Experimental results

According to lab measurements, SbV3 (Pm-3n, A15) has a unit cell of a = 4.941 Å.